formula, source, formation enthalpy [kJ/mol]
ZrI2, lab-measured, -285
Li2ZrO3 (298.15 K), lab-measured, -1760.2
CdBr2(H2O)4 (298 K), lab-measured, -1493
LiAlSi2O6 (β-spodumene), lab-measured, -3027
"MnS2 (Pa-3, hauerite (C2), 298 K)", lab-measured, -223.8
Ce2(WO4)3, lab-measured, -4694
"BaCO3 (α, witherite, 298 K)", lab-measured, -1216
Pb(BrO3)2, lab-measured, -134
TeO3, lab-measured, -352
K2Cr2O7 (298 K), lab-measured, -2033
BaCl2 (298 K), lab-measured, -859.8
N2H4(H2SO4) (298 K), lab-measured, -959
"Sn (gray, relative to white tin, 298 K)", lab-measured, -2.1
ZnSO4 (298 K), lab-measured, -979.29
"Ca3Sb2 (hexagonal, 298 K)", lab-measured, -728
"CaSO4(H2O)0.5 (β, microcrystalline)", lab-measured, -1574.7